- Ca5(PO4)3Cl (P63/m, chlorapatite, mean over PO4 tetrahedron, for P-O): bond length (measured) 1.5 Å